Researchers measured VH2P3O10 (P21/n setting) and found that its monoclinic angle β is 102.82 °.

When AsSbS3 (getchellite) is measured, the monoclinic angle β is 116.5 °.

Researchers measured NaMg(NH2BH3)3 (powder, indexed cell, structure not solved) and found that its monoclinic angle β is 115.99 °.

When Pb(VO)2(PO4)2 (α) is measured, the monoclinic angle β is 91.01 °.

When BaNb2O6 (monoclinic) is measured, the monoclinic angle β is 90.35 °.

Researchers measured EuOOH (monoclinic) and found that its monoclinic angle β is 108.6 °.

When LiEuO2 (α, monoclinic) is measured, the monoclinic angle β is 103.17 °.

When Bi7Ta3O18 (powder) is measured, the monoclinic angle β is 109.16 °.

Researchers measured Nb6C5 (δ') and found that its monoclinic angle β is 109.47 °.

When Co(H2O)2B2P2O8(OH)2(H2O) (monoclinic) is measured, the monoclinic angle β is 90.26 °.

Researchers measured NaNbO3 (P, monoclinic) and found that its monoclinic angle β is 89.94 °.

Researchers measured Rb2In2Sb3 (monoclinic) and found that its monoclinic angle β is 90.598 °.

Researchers measured YO(OH) (monoclinic) and found that its monoclinic angle β is 109.1 °.

When LiInP2O7 (LiFeP2O7 type) is measured, the monoclinic angle β is 110.75 °.

When Mg3.5Al9Si1.5O20 (sapphirine 2M, synthetic, P21/a setting) is measured, the monoclinic angle β is 125.33 °.

When KTmP2O7 (NaFeP2O7 (I) type) is measured, the monoclinic angle β is 106.8 °.

When V3O5 (low-temperature phase, 298 K) is measured, the monoclinic angle β is 109.48 °.

When Ba8Sb6S17 is measured, the monoclinic angle β is 90.94 °.

When NbOI2 (NbOCl2 type) is measured, the monoclinic angle β is 104.6 °.

When K4Cu4OCl10 (ponomarevite) is measured, the monoclinic angle β is 104.9 °.

When CaZnSi2O6 (petedunnite, 298 K) is measured, the monoclinic angle β is 105.6 °.

Researchers measured HgSb4S8 (livingstonite, monoclinic cell) and found that its monoclinic angle β is 104 °.

When Al(BH4)3 (C2/c, 150 K) is measured, the monoclinic angle β is 111.9 °.

Researchers measured SrNi(CN)4(H2O)5 (monoclinic) and found that its monoclinic angle β is 99 °.